Values from experiment

- Fe (γ, fcc, 1665 K): unit cell (experimental) a = 3.68 Å
- GaN (cubic, 300 K): unit cell (experimental) a = 4.52 Å
- UB12 (Fm-3m, UB12 type): unit cell (experimental) a = 7.473 Å
- NaMnF3 (powder, distorted perovskite): unit cell (experimental) a = 5.748 Å